Laboratory data

SiC (P63mc, (000-1) face, 4H, n-type, with Ti) by measurement -> Schottky barrier for electrons 1.3 eV
SiC (P63mc, 4e+15 carriers per cm³, 4H, effective barrier of inhomogeneous contact, n-type epilayer, annealed at 500 C, Richardson constant anomalously low, with Mo) by measurement -> Schottky barrier for electrons 1.17 eV
GaP (n-type, chemically etched surface, with Al, 300 K) by measurement -> Schottky barrier for electrons 1.16 eV
SiC (P63mc, (0001) face, 4H, as deposited, with Pd) by measurement -> Schottky barrier for electrons 1.18 eV
Al0.48In0.52As (film, MBE-grown, with Au) by measurement -> Schottky barrier for electrons 0.69 eV
SiC (with Au, 300 K) by measurement -> Schottky barrier for electrons 1.95 eV
ZnO ((0001) face, O-terminated, n-type, with Au) by measurement -> Schottky barrier for electrons 1.2 eV
CdTe (vacuum-cleaved surface, with Ag, 298 K) by measurement -> Schottky barrier for electrons 0.66 eV
GaAs (with Ag, 300 K) by measurement -> Schottky barrier for electrons 0.88 eV
SiO2 (amorphous, film, with Ni) by measurement -> Schottky barrier for electrons 3.7 eV
ZnO ((0001) face, Zn face, silver oxide contact, with Ag) by measurement -> Schottky barrier for electrons 1.1 eV
GaAs (n-type FET gate junction, barrier taken as V_B/n in fit with ideality factor n, with Al, 81 K) by measurement -> Schottky barrier for electrons 0.81 eV
GaAs ((100) face, n-type, clean surface, with Bi) by measurement -> Schottky barrier for electrons 0.77 eV
GaAs (crystallized silicide, annealed 800 C 20 min, with TaSi2) by measurement -> Schottky barrier for electrons 0.78 eV
Si (n-type, highest reported value, with Pd2Si) by measurement -> Schottky barrier for electrons 0.75 eV
Ge (with Cu) by measurement -> Schottky barrier for electrons 0.5 eV
GaAs (n-type, sulfur-passivated surface, ideality factor 1.01, stable to 350 C anneal, with RuO2) by measurement -> Schottky barrier for electrons 0.84 eV
SiC (P63mc, (0001) face, 6H, n-type, Si-face, contact annealed at 400 C, with Ni) by measurement -> Schottky barrier for electrons 1.25 eV
Ga2O3 (C2/m, (010) face, β, with Pt, 300 K) by measurement -> Schottky barrier for electrons 1.58 eV
Si ((100) face, n-type Si, with TiSi2) by measurement -> Schottky barrier for electrons 0.6 eV
Si ((001) face, n-type, laterally homogeneous, image-force lowering not corrected, with Au) by measurement -> Schottky barrier for electrons 0.79 eV
CdS (n-type, vacuum-cleaved surface, with Cu) by measurement -> Schottky barrier for electrons 0.36 eV
GaAs ((100) face, 6e+16 carriers per cm³, n-type, clean oxide-free interface, with Al) by measurement -> Schottky barrier for electrons 0.84 eV
ZnSe (with Pb, 300 K) by measurement -> Schottky barrier for electrons 1.16 eV